Reported measurements

Experiments find that GaAs (mean value) has a hole mass of 0.5 m_e.
Experiments find that InSb (F-43m, zinc blende, heavy holes) has a hole mass of 0.33 m_e.
Experiment gives GaN (P63mc, wurtzite, approximate) a hole mass of 0.8 m_e.
Experiment gives Hg0.8Cd0.2Te (F-43m, zincblende, heavy holes) a hole mass of 0.4 m_e.
Experiment gives TlCl (Pm-3m, CsCl structure, polaron mass, X point, along parallel) a hole mass of 0.58 m_e.
Experiment gives Si (Fd-3m, diamond, conductivity) a hole mass of 0.38 m_e.
Experiments find that GaSb (heavy holes) has a hole mass of 0.35 m_e.
Experiments find that InSb (heavy hole, along [111], 4 to 77 K) has a hole mass of 0.45 m_e.
Experiments find that InSb has a hole mass of 0.4 m_e.
Experiments find that Si (light holes) has a hole mass of 0.2 m_e.
Experiments find that PbTe (Fm-3m, NaCl type, density-of-states, single valley) has a hole mass of 0.053 m_e.
Experiment gives CdTe a hole mass of 0.63 m_e.
Experiment gives PbTe (curvature mass of one valley, transverse, 298 K) a hole mass of 0.02 m_e.
Experiments find that Si (density-of-states, heavy and light bands combined) has a hole mass of 0.689 m_e.
Experiments find that InAs (F-43m, zincblende, split-off, 300 K) has a hole mass of 0.14 m_e.
Experiment gives InP (F-43m, zincblende, heavy holes, 4 K) a hole mass of 0.55 m_e.